Reported measurements

Experiments find that SiC (effective, slow branch, for O, 2073 K) has a diffusion coefficient of 1.5e-16 cm²/s. Experiments find that Si (for O, 1667 K) has a diffusion coefficient of 2.9e-09 cm²/s. Experiments find that AgBr (2-4 mol% Cd, for Cd, 672 K) has a diffusion coefficient of 9e-07 cm²/s. Experiment gives Cu0.87Pd0.13 (partial (intrinsic) coefficient in chemical gradient, for Pd, 1048 K) a diffusion coefficient of 1.07e-11 cm²/s. Experiments find that Fe0.6Al0.4 (for H, 298 K) has a diffusion coefficient of 4.4e-09 cm²/s. Experiment gives Fe0.88Zn0.12 (Im-3m, α, chemical interdiffusion coefficient, for Zn, 1169 K) a diffusion coefficient of 3.36e-10 cm²/s. Experiments find that Cu1.93S (djurleite, chemical diffusion coefficient, for Cu, 293 K) has a diffusion coefficient of 2e-08 cm²/s. Experiment gives GaAs (at Zn concentration 1.6e20 cm-3, elemental Zn source, for Zn, 1073 K) a diffusion coefficient of 3e-09 cm²/s. Experiment gives Si (intrinsic, for Sn, 1488 K) a diffusion coefficient of 1.2e-13 cm²/s. Experiments find that Fe (α, for Fe, 1023 K) has a diffusion coefficient of 3e-13 cm²/s. Experiments find that Co0.98Ga0.0133O (polycrystal, tracer diffusion, 90-95% dense, for Ga, 1783 K) has a diffusion coefficient of 1.73e-07 cm²/s. Experiments find that Ni (polycrystal, undeformed, through the grain (volume), for Sn, 1073 K) has a diffusion coefficient of 5.2e-13 cm²/s. Experiment gives U (α, for U, along [001], 913 K) a diffusion coefficient of 2e-13 cm²/s. Experiment gives Fe (Fm-3m, γ, partial diffusion coefficient, for Ti, 1373 K) a diffusion coefficient of 4.1e-11 cm²/s. Experiments find that Pb (initial concentration 2 at% Sn, for Sn, 558 K) has a diffusion coefficient of 1.6e-10 cm²/s. Experiment gives Pb (1 at% Mg, for Mg, 523 K) a diffusion coefficient of 6.9e-10 cm²/s. Experiment gives Ge (for Li, 1073 K) a diffusion coefficient of 2e-05 cm²/s. Experiment gives GaN (Mg+N implanted, 1000 C pre-anneal then gyrotron, at Matano plane, for Mg, 1693 K) a diffusion coefficient of 2.7e-13 cm²/s. Experiment gives Fe0.9S (for Fe, 1073 K) a diffusion coefficient of 1.3e-07 cm²/s. Experiments find that Au0.83Pd0.17 (partial (intrinsic) coefficient in chemical gradient, for Au, 1198 K) has a diffusion coefficient of 1.18e-10 cm²/s. Experiments find that Si (for O, 1111 K) has a diffusion coefficient of 4.4e-13 cm²/s. Experiments find that Co1.16Fe1.84O4 (self-diffusion, depends on oxygen pressure, for Fe, 1453 K) has a diffusion coefficient of 2.7e-11 cm²/s. Experiments find that Cu0.983In0.017 (polycrystal, for In, 1089 K) has a diffusion coefficient of 1.3e-09 cm²/s. Experiments find that SiO2 (amorphous, for H2, 298 K) has a diffusion coefficient of 2.2e-11 cm²/s.